## Ca10(PO4)6F2 (apatite, 298.15 K)
Measured results
heat capacity: 751.9 J/(mol K)

## Cu0.55Ni0.45 (nominal 55Cu-45Ni alloy, 300 K)
Measured results
heat capacity: 25.1 J/(mol K)

## K3Fe(CN)6 (P21/c, monoclinic, 298 K)
Measured results
heat capacity: 316 J/(mol K)

## Sn (metallic (white) tin, 298 K)
Measured results
heat capacity: 26.4 J/(mol K)

## AlCl3 (298.15 K)
Measured results
heat capacity: 90.36 J/(mol K)

## Si (298 K)
Measured results
heat capacity: 19.74 J/(mol K)

## Sn (white, β)
Measured results
heat capacity: 26.1 J/(mol K)

## CaSO4
Measured results
heat capacity: 97.2 J/(mol K)

## MnO2 (298 K)
Measured results
heat capacity: 54.4 J/(mol K)

## Ni (mean over 0 to 100 C, 273 to 373 K)
Measured results
heat capacity: 27 J/(mol K)

## Na (293 K)
Measured results
heat capacity: 28.05 J/(mol K)

## CaCO3 (aragonite)
Measured results
heat capacity: 86.5 J/(mol K)

## Al2O3 (corundum)
Measured results
heat capacity: 76.5 J/(mol K)

## ZrCl4 (298 K)
Measured results
heat capacity: 119.9 J/(mol K)

## Zr (hexagonal, 293 K)
Measured results
heat capacity: 25.1 J/(mol K)

## V2C (α, 298.15 K)
Measured results
heat capacity: 55.9 J/(mol K)

## FeAl2O4 (300 K)
Measured results
heat capacity: 128 J/(mol K)

## Sb (mean over range, 273 to 373 K)
Measured results
heat capacity: 25.7 J/(mol K)

## CaSO4 (298 K)
Measured results
heat capacity: 99 J/(mol K)

## CaCl2(H2O)6 (solid)
Measured results
heat capacity: 313 J/(mol K)

## Mg (0.06% Si, 0.08% Al and Fe, 290 to 373 K)
Measured results
heat capacity: 25.17 J/(mol K)

## CaH2 (298 K)
Measured results
heat capacity: 41 J/(mol K)

## WOF4 (C2/m, 298.15 K)
Measured results
heat capacity: 133.6 J/(mol K)

## Pt0.44Rh0.56 (300 K)
Measured results
heat capacity: 23.2 J/(mol K)